[lab-measured] HgO (at 589 nm, orthorhombic, greatest principal value, 298 K): refractive index = 2.65
[lab-measured] Fe2O3 (hematite): refractive index = 3
[lab-measured] K3Fe(CN)6 (at 589 nm, greatest principal value): refractive index = 1.5831
[lab-measured] SrF2 (at 589 nm, 8-coordinate polymorph): refractive index = 1.435
[lab-measured] SiO2 (at 589 nm, low quartz, mean index): refractive index = 1.547
[lab-measured] Co (at 633 nm, in the basal plane): refractive index = 2.34
[lab-measured] K6Sm4(SO4)9(H2O)8 (C2/c, at 591 nm, monoclinic, least principal value, 298 K): refractive index = 1.547
[lab-measured] CdTe (8-12 um infrared band): refractive index = 2.68
[lab-measured] Ca6Si6O17(OH)2 (at 589 nm, xonotlite, middle principal value): refractive index = 1.581
[lab-measured] SrSO4 (at 589 nm, celestine, mean over polarisations): refractive index = 1.62
[lab-measured] Mg6Cr2(CO3)(OH)16(H2O)4 (R-3m, at 589 nm, stichtite, along c): refractive index = 1.518
[lab-measured] Sb2O3 (Pccn, at 589 nm, valentinite, middle principal value): refractive index = 2.35
[lab-measured] MgF2 (at 4000 nm): refractive index = 1.35
[lab-measured] (NH4)8Th(SO4)6(H2O)2 (least principal value): refractive index = 1.525
[lab-measured] (NH4)2Fe(SO4)2(H2O)6 (at 589 nm, greatest principal value): refractive index = 1.4989
[lab-measured] Bi12GeO20 (at 660 nm): refractive index = 2.54
[lab-measured] As2Se3 (at 200000 nm, along a): refractive index = 3.8
[lab-measured] Cu2Cl(OH)3 (P21/m, at 589 nm, botallackite, least principal value): refractive index = 1.775
[lab-measured] MoS2 (monolayer, at 633 nm): refractive index = 5.0805
[lab-measured] Ca4O3Br2(H2O)15 (at 589 nm, least principal value): refractive index = 1.552
[lab-measured] LiNbO3 (trigonal 3m, in the basal plane): refractive index = 2.272
[lab-measured] CaF2 (at 5000 nm): refractive index = 1.4
[lab-measured] ZnS (F-43m, at 632.8 nm, sphalerite): refractive index = 2.354
[lab-measured] ZnS (F-43m, at 589 nm, zincblende, natural crystal, corrected for 0.22% FeS impurity): refractive index = 2.3682